Measured properties

## Hg (solid)
Experimental results
heat of fusion: 2.29 kJ/mol

## Mg (hcp, 99.93% Mg)
Experimental results
heat of fusion: 8.786 kJ/mol

## ZnBr2
Experimental results
heat of fusion: 16.7 kJ/mol

## AlCl3 (at 1625 mm Hg)
Experimental results
heat of fusion: 34.5 kJ/mol

## Na2O (gamma)
Experimental results
heat of fusion: 47.7 kJ/mol

## NaClO3
Experimental results
heat of fusion: 22.6 kJ/mol

## P (white)
Experimental results
heat of fusion: 0.63 kJ/mol

## K2MoO4
Experimental results
heat of fusion: 45.19 kJ/mol